Researchers measured Al(OH)3 (bayerite) and found that its unit cell is a = 5.063 Å, b = 8.672 Å, c = 9.425 Å.
When Co2Si (Co2Si type) is measured, the unit cell is a = 7.095 Å, b = 4.908 Å, c = 3.73 Å.
Researchers measured BaCO3 (witherite) and found that its unit cell is b = 8.85 Å.
Researchers measured KCo(H2O)2BP2O8(H2O) (hexagonal) and found that its unit cell is a = 9.483 Å, c = 15.827 Å.